Al2O3 (film, ALD Al2O3, type I, with (Al0.14Ga0.86)2O3, (Al0.14Ga0.86)2O3's edge is higher) | lab-measured | size of the valence band offset 0.23 eV
InN (InN/AlN order; depends on growth order, with AlN) | lab-measured | size of the valence band offset 1.71 eV
GdScO3 (amorphous, film, with Si, Si's edge is higher) | lab-measured | size of the valence band offset 2.5 eV
ZnSe (film, (100) face, Se-rich interface, 3 A ZnSe overlayer, with GaAs, GaAs's edge is higher) | lab-measured | size of the valence band offset 0.55 eV
Ga0.51In0.49P (film, p-type single quantum well, MOCVD at 510 C, with GaAs, GaAs's edge is higher) | lab-measured | size of the valence band offset 0.285 eV
Ge ((100) face, with Lu2O3, Ge's edge is higher) | lab-measured | size of the valence band offset 2.9 eV
Al2O3 (sapphire, MBE GaN on sapphire, with GaN, GaN's edge is higher) | lab-measured | size of the valence band offset 1.7 eV
SiO2 (amorphous, film, with Si, Si's edge is higher) | lab-measured | size of the valence band offset 4.6 eV
ZnTe (with CdTe) | lab-measured | size of the valence band offset 0.05 eV
SiO2 (amorphous, film, (100) face, with Si) | lab-measured | size of the valence band offset 4.49 eV
Al2O3 (film, 120 C ALD Al2O3 on hydrogen-terminated diamond, with C) | lab-measured | size of the valence band offset 2.9 eV
Si (approximate; thermally grown amorphous oxide on silicon, with SiO2, Si's edge is higher) | lab-measured | size of the valence band offset 4.7 eV
LaAlO3 (with BaSnO3, LaAlO3's edge is higher) | lab-measured | size of the valence band offset 0.5 eV
Al0.48In0.52As (with Ga0.47In0.53As, Ga0.47In0.53As's edge is higher) | lab-measured | size of the valence band offset 0.23 eV
ZnSe (approximate, Zn-rich growth conditions, with GaAs, GaAs's edge is higher) | lab-measured | size of the valence band offset 1 eV
Si (hydrogenated amorphous Si (a-Si:H) on crystalline Si; crystalline Si edge higher, with Si) | lab-measured | size of the valence band offset 0.46 eV
AlSb ((100) face, AlSb on GaSb(100), with GaSb) | lab-measured | size of the valence band offset 0.39 eV
Al0.48In0.52As (with InP, Al0.48In0.52As's edge is higher, 300 K) | lab-measured | size of the valence band offset 0.194 eV
In0.52Al0.48As (type II, low temperature, near 0 K, with InP, In0.52Al0.48As's edge is higher) | lab-measured | size of the valence band offset 0.164 eV
CdTe (film, 2 nm Te on 2.4 um CdTe, with Te, Te's edge is higher) | lab-measured | size of the valence band offset 0.87 eV
CuInSe2 (with CdS, CuInSe2's edge is higher) | lab-measured | size of the valence band offset 0.9 eV
CdSe (with ZnTe) | lab-measured | size of the valence band offset 0.64 eV
Gd2O3 (film, with Si) | lab-measured | size of the valence band offset 2 eV
HfO2 (ALD HfO2, with GaN, GaN's edge is higher) | lab-measured | size of the valence band offset 0.5 eV
Pr2O3 (film, with Si) | lab-measured | size of the valence band offset 1.1 eV
AlSb (with GaSb) | lab-measured | size of the valence band offset 0.4 eV
AlN (P63mc, wurtzite, with GaN) | lab-measured | size of the valence band offset 0.7 eV
GaSb (F-43m, zincblende, with InAs, GaSb's edge is higher) | lab-measured | size of the valence band offset 0.53 eV
InN (film, N-polar interface, includes polarization dipole, with GaN, InN's edge is higher) | lab-measured | size of the valence band offset 0.5 eV
CuInSe2 (with CdS) | lab-measured | size of the valence band offset 1.2 eV
MoSe2 (between bilayer and monolayer of the same compound, lateral homojunction, with MoSe2) | lab-measured | size of the valence band offset 0.43 eV
(HfO2)0.282(Al2O3)0.718 (film on (-201) Ga2O3, with Ga2O3) | lab-measured | size of the valence band offset 0.28 eV